Experimental results

According to lab measurements, Al2O3 (isotropic average from single-crystal constants, 800 K) has a Poisson's ratio of 0.243.
According to lab measurements, NiTi (martensite, typical value for wire) has a Poisson's ratio of 0.33.
In the laboratory, SiO2 (P3221, α-quartz, isotropic average) shows a Poisson's ratio of 0.08.
According to lab measurements, Cu12Sb4S13 (tetrahedrite) has a Poisson's ratio of 0.34.
According to lab measurements, Cu (C11000 commercial-purity copper, hard temper, 296 K) has a Poisson's ratio of 0.33.
In the laboratory, Lu (polycrystal, 298 K) shows a Poisson's ratio of 0.26.
In the laboratory, LiYF4 (tetragonal) shows a Poisson's ratio of 0.33.
In the laboratory, Be (hexagonal) shows a Poisson's ratio of 0.05.